Experimental results

Q: What electron mobility has been measured for ZnO (film, 1.4e+20 carriers per cm³, Al-doped, 1.9 at.%, deposited at 200 C)?
A: 14.3 cm²/(V s).

Q: What electron mobility has been measured for ZnO (film, wurtzite, Al-doped (AZO), polycrystalline, sputtered at 200 C, Hall)?
A: 38.5 cm²/(V s).

Q: What electron mobility has been measured for SiC (4H, n-type, low-field)?
A: 1140 cm²/(V s).

Task: give the experimental result for InN (film, 5e+18 carriers per cm³, n-type, reactively sputtered).
Answer: electron mobility 20 cm²/(V s)

Q: What electron mobility has been measured for InP (F-43m, zincblende, undoped, 300 K)?
A: 5000 cm²/(V s).

Task: give the experimental result for ZnO (P63mc, wurtzite, n-type, Hall, 300 K).
Answer: electron mobility 200 cm²/(V s)

Task: give the experimental result for GaSb (pure material, phonon-limited, 300 K).
Answer: electron mobility 5000 cm²/(V s)

Q: What electron mobility has been measured for InN (relatively pure samples, Hall, 300 K)?
A: 3100 cm²/(V s).